Laboratory data

In the laboratory, TbCo2Ge2 shows a Curie-Weiss temperature of -22 K.

According to lab measurements, TbAl2 (Fd-3m, C15) has a Curie-Weiss temperature of 110 K.

According to lab measurements, ZnFe0.5Mn1.5O4 (spinel, Curie-Weiss fit 100-900 K) has a Curie-Weiss temperature of -285 K.

According to lab measurements, CoCl2(H2O)2 (along b) has a Curie-Weiss temperature of -1 K.

In the laboratory, LaTi0.1Co0.9O3 shows a Curie-Weiss temperature of -375 K.

According to lab measurements, CoPS3 has a Curie-Weiss temperature of -116 K.

In the laboratory, KCoF3 shows a Curie-Weiss temperature of -125 K.

In the laboratory, Ni (fit above 950 K) shows a Curie-Weiss temperature of 538 K.